Values from experiment

As measured, EuH2 (orthorhombic, 298 K) is found to have a unit cell of a = 6.25 Å, b = 3.81 Å, c = 7.21 Å.